Reported measurements

As measured, U2Ni2Sn is found to have a Néel temperature of 26 K.
As measured, UO2 (Fm-3m, first-order transition) is found to have a Néel temperature of 30.8 K.
As measured, EuTe is found to have a Néel temperature of 9 K.
Cu2FeGeS4 (briartite) was studied experimentally, and its Néel temperature equals 12.3 K.
As measured, GdAg (phase within multiphase Gd-Ag-Fe alloys) is found to have a Néel temperature of 140 K.
Sr3Fe2O6.90 was studied experimentally, and its Néel temperature equals 130 K.
As measured, BaFe2As2 (I4/mmm, ThCr2Si2 type, spin density wave transition) is found to have a Néel temperature of 140 K.
UOSe (approximate) was studied experimentally, and its Néel temperature equals 90 K.
Cr0.994Os0.006 was studied experimentally, and its Néel temperature equals 465 K.
Mn3Zn0.8Co0.2N (Pm-3m, polycrystal, antiperovskite, canted antiferromagnet) was studied experimentally, and its Néel temperature equals 175 K.
PrBa2Cu3O7 (Pr ordering, approximate; orthorhombic, semiconducting) was studied experimentally, and its Néel temperature equals 17 K.
EuFe2(As0.87P0.13)2 (Fe sublattice ordering, midpoint of very broad transition (onset 115 K)) was studied experimentally, and its Néel temperature equals 71 K.
MnF2 was studied experimentally, and its Néel temperature equals 70 K.
Rb2FeCl5(H2O) (powder) was studied experimentally, and its Néel temperature equals 10 K.
As measured, Au2Mn is found to have a Néel temperature of 366 K.
NiPS3 was studied experimentally, and its Néel temperature equals 151 K.